Measured properties

ZrTiO4 (ceramic, alpha-PbO2 type, at 8.3 GHz) by measurement -> static permittivity 42.4
ZnO (P63mc, wurtzite, bulk, in the basal plane) by measurement -> static permittivity 7.77
BaTiO3 (free, constant stress, along a) by measurement -> static permittivity 2920
Pb0.952Ba0.024Sr0.024(Sc0.08Mg0.0567Ni0.0567Nb0.3066Zr0.13Ti0.37)O3 (perovskite, 33 component, constant stress, morphotropic phase boundary composition) by measurement -> static permittivity 5500